Laboratory data

Task: give the experimental result for CaSO4 (α, 298 K).
Answer: formation enthalpy -1425.2 kJ/mol

Q: What formation enthalpy has been measured for AlPO4 (berlinite, hexagonal, 298 K)?
A: -1734 kJ/mol.

Task: give the experimental result for BiOCl (298 K).
Answer: formation enthalpy -371 kJ/mol

Q: What formation enthalpy has been measured for Cs2SiF6 (298 K)?
A: -2801 kJ/mol.

Q: What formation enthalpy has been measured for MoCl5 (298 K)?
A: -526.9 kJ/mol.

Q: What formation enthalpy has been measured for CaSeO4 (powder, 298 K)?
A: -1112.1 kJ/mol.

Task: give the experimental result for BiI3 (298 K).
Answer: formation enthalpy -150.6 kJ/mol

Task: give the experimental result for Mg(NO3)2 (298 K).
Answer: formation enthalpy -790.8 kJ/mol

Q: What formation enthalpy has been measured for Fe3C (α-cementite, 298 K)?
A: 22.6 kJ/mol.

Q: What formation enthalpy has been measured for Na2O2 (298 K)?
A: -515 kJ/mol.

Task: give the experimental result for HgO (montroydite, 298 K).
Answer: formation enthalpy -90.8 kJ/mol

Task: give the experimental result for ICN (298 K).
Answer: formation enthalpy 166.2 kJ/mol

Q: What formation enthalpy has been measured for Ga2O3?
A: -1091 kJ/mol.

Q: What formation enthalpy has been measured for SnO2 (P42/mnm, cassiterite, 298 K)?
A: -577.63 kJ/mol.

Q: What formation enthalpy has been measured for Ce2O3 (298 K)?
A: -1822.6 kJ/mol.

Task: give the experimental result for P4O10 (298 K).
Answer: formation enthalpy -3096 kJ/mol

Task: give the experimental result for CaCl2 (Pnnm, orthorhombic C35, 298 K).
Answer: formation enthalpy -785.8 kJ/mol

Task: give the experimental result for KI3 (298 K).
Answer: formation enthalpy -328 kJ/mol

Task: give the experimental result for HgO (montroydite, red, 298 K).
Answer: formation enthalpy -90.83 kJ/mol

Task: give the experimental result for SrSiO3 (298 K).
Answer: formation enthalpy -1601 kJ/mol

Q: What formation enthalpy has been measured for PbS (298 K)?
A: -100.4 kJ/mol.

Q: What formation enthalpy has been measured for CrI2?
A: -159 kJ/mol.

Task: give the experimental result for Mg(ClO4)2 (298 K).
Answer: formation enthalpy -588.3 kJ/mol

Q: What formation enthalpy has been measured for NH4CN (298 K)?
A: 0.4 kJ/mol.